Laboratory data

Measurements on SiC (CVD material) yield a density of 3.22 g/cm³.

Measurements on CaF2 (fluorite) yield a density of 3.1 g/cm³.